formula & method & electron mobility [cm²/(V s)] \\
\hline
Si (undoped, 298 K) & experiment & 1350 \\
SnO2 (film, 7e+20 carriers per cm³, Sb-doped, spray-deposited, Hall) & experiment & 10 \\
GaP (F-43m, zincblende, 77 K) & experiment & 2500 \\
AgFeSe2 (n-type, no anisotropy, 300 K) & experiment & 250 \\
ZnSe (purest material, drift, 300 K) & experiment & 600 \\
GaAs (film, S-implanted annealed layer in Cr-doped substrate, sheet density 3.0e12 cm-2, 57 K) & experiment & 3400 \\
GaP (F-43m, zincblende, 300 K) & experiment & 130 \\
GaN (hexagonal, 298 K) & experiment & 900 \\
CdS (highest observed, lattice-scattering-limited, Hall, 300 K) & experiment & 315 \\
Ga0.47In0.53As (film, n-type, Se-doped 1e16 to 1e18 cm-3, on semi-insulating InP:Fe, 77 K) & experiment & 27000 \\
InN (film, MBE-grown, 300 K) & experiment & 3570 \\
BaTiO3 (polycrystal, La-doped n-type, assuming electron density equals La content, 1473 K) & experiment & 0.1 \\